According to lab measurements, Al2Si2O5(OH)4 (nacrite, mean of tetrahedron, site Si1, for Si-O) has a bond length of 1.617 Å. According to lab measurements, Mn9(OH)9(H2O)2(AsO3)(AsO4)2 (Pnma, synadelphite, As(V) site, for As-O) has a bond length of 1.68 Å.